Al5Ni2Zr (tetragonal) | measured | unit cell a = 4.023 Å
Cu | measured | unit cell a = 3.603 Å
Na3SbS4 (cubic) | measured | unit cell a = 7.191 Å
HgBr2 | measured | unit cell a = 4.633 Å, b = 6.812 Å, c = 12.47 Å
Mg0.29Mn2O4(H2O)1.7 (powder, birnessite, subcell) | measured | unit cell a = 5.049 Å, b = 2.845 Å, c = 7.051 Å
Hg4Ni (cI10) | measured | unit cell a = 6.01 Å
CdSiP2 (I-42d, chalcopyrite, 298 K) | measured | unit cell a = 5.679 Å, c = 10.431 Å
AlPO4(H2O)2 (variscite, orthorhombic, axis setting with c shortest) | measured | unit cell a = 9.85 Å, b = 9.55 Å, c = 8.5 Å